[measured] Si0.9H0.1 (amorphous, film, hydrogenated amorphous silicon, 10 at.% H): density = 2.2 g/cm³
[measured] CuO(UO3)(H2O)2 (vandenbrandite): density = 5 g/cm³
[measured] CuFe2S3 (Pnma, cubanite, 298 K): density = 4 g/cm³
[measured] Ta (film, 17 nm sputter-type thin layer under surface oxide, from reflectivity fit): density = 16 g/cm³
[measured] C (graphite, 293 K): density = 2.3 g/cm³
[measured] La (β fcc, 773 K): density = 6.1 g/cm³
[measured] Ga1.4In0.6Se3 (P63mc, wurtzite): density = 5.2 g/cm³
[measured] Na2CO3(H2O)10 (293 K): density = 1.5 g/cm³
[measured] Li (293 K): density = 0.5 g/cm³
[measured] Be3Al2Si6O18 (emerald, 290 K): density = 2.7 g/cm³
[measured] PoCl2: density = 6.5 g/cm³
[measured] NaCl (480 K): density = 2.1 g/cm³